Laboratory data

## Si ((111) face, type B orientation of epitaxial NiSi2, with NiSi2)
Measured results
Schottky barrier for electrons: 0.78 eV

## Ge (n-type, with Ag)
Measured results
Schottky barrier for electrons: 0.47 eV

## Si (n-type, approximate typical value, thin silicide layer forms at interface, with Pd)
Measured results
Schottky barrier for electrons: 0.74 eV

## GaAs (n-type, NH4OH:H2O cleaned, as-deposited contact, with Ag)
Measured results
Schottky barrier for electrons: 0.89 eV

## InP (n-type, with Ag, 300 K)
Measured results
Schottky barrier for electrons: 0.52 eV

## Si ((001) face, n-type, not corrected for image-force lowering, with CrSi2)
Measured results
Schottky barrier for electrons: 0.66 eV

## Si ((100) face, n-type, polycrystalline contact, with TiN)
Measured results
Schottky barrier for electrons: 0.55 eV

## ZnO (n-type, with Au, 300 K)
Measured results
Schottky barrier for electrons: 0.65 eV

## Si (n-type, approximate value, with Al)
Measured results
Schottky barrier for electrons: 0.7 eV

## Si ((100) face, n-type, with PtSi)
Measured results
Schottky barrier for electrons: 0.85 eV

## GaAs (vacuum cleaved, with Au, 300 K)
Measured results
Schottky barrier for electrons: 0.9 eV

## GaAs ((110) face, in situ cleaved, n-type, with Ag)
Measured results
Schottky barrier for electrons: 0.89 eV

## ZnSe (with Mg, 300 K)
Measured results
Schottky barrier for electrons: 0.7 eV

## CdTe ((110) face, laterally homogeneous contact, extrapolated to ideality factor 1, with Pd)
Measured results
Schottky barrier for electrons: 0.69 eV

## SiC (P63mc, (000-1) face, 4H, n-type, with Ti)
Measured results
Schottky barrier for electrons: 1.3 eV

## ZnS (vacuum-cleaved surface, with In, 298 K)
Measured results
Schottky barrier for electrons: 1.5 eV

## CdS (n-type, vacuum-cleaved surface, with Au)
Measured results
Schottky barrier for electrons: 0.78 eV

## CdTe (n-type, with Au, 300 K)
Measured results
Schottky barrier for electrons: 0.86 eV

## Ge (n-type, with Ag)
Measured results
Schottky barrier for electrons: 0.58 eV

## InP (n-type, highest reported value, with Sn, 300 K)
Measured results
Schottky barrier for electrons: 0.35 eV

## Si ((111) face, type A epitaxial interface (0° rotation), with NiSi2)
Measured results
Schottky barrier for electrons: 0.65 eV

## Si ((100) face, n-type Si, epitaxial silicide, with NiSi2)
Measured results
Schottky barrier for electrons: 0.4 eV

## ZnO (film, epitaxial MBE film on sapphire, with Ru)
Measured results
Schottky barrier for electrons: 0.76 eV

## GaAs ((110) face, n-type, metal deposited as atoms at 60 K, Fermi level below CBM, with Ag, 60 K)
Measured results
Schottky barrier for electrons: 0.89 eV

## Al0.15Ga0.85N (film, 1e+17 carriers per cm³, n-type, MOVPE epilayer, with Ni)
Measured results
Schottky barrier for electrons: 1.3 eV

## Si (n-type Si, heat-treated Pt contact, approximate, with PtSi)
Measured results
Schottky barrier for electrons: 0.85 eV

## Al0.09Ga0.91N (film, Ni/Au contact, as-deposited, ideality factor 2.47, with Ni)
Measured results
Schottky barrier for electrons: 0.82 eV

## GaP (n-type; average where reported values spread, with Mo, 300 K)
Measured results
Schottky barrier for electrons: 1.1 eV

## GaAs (n-type, effective barrier through 5 nm AlAs interlayer, with MnAl)
Measured results
Schottky barrier for electrons: 1 eV

## AlAs ((110) face, n-type, atomically clean surface, with Pt, 300 K)
Measured results
Schottky barrier for electrons: 1 eV

## ZnO (spatial mean barrier, Gaussian inhomogeneity model, with Pd)
Measured results
Schottky barrier for electrons: 1.1 eV

## GaAs (n-type, 0.8 ML Ga interlayer, with Sb)
Measured results
Schottky barrier for electrons: 0.96 eV